As measured, Li3AlF6 (B, 298 K) is found to have a heat capacity of 48.362 cal/(mol K).

SrCl2(H2O)1 (mean over temperature range, 276 to 365 K) was studied experimentally, and its heat capacity equals 28.7 cal/(mol K).